Experimental results

As measured, Ga0.5In0.5P (disordered alloy, approximate, 11 K) is found to have a band gap of 1.98 eV.
SiC (R3m, 33R, 4.2 K) was studied experimentally, and its band gap equals 3.0 eV.
As measured, GaN (F-43m, zincblende, direct; same value listed for 0 K and room temperature) is found to have a band gap of 3.2 eV.
As measured, Ga0.6In0.4P (film, approximate; 30-35 nm film made by In ion implantation of GaP(111) and annealing) is found to have a band gap of 1.85 eV.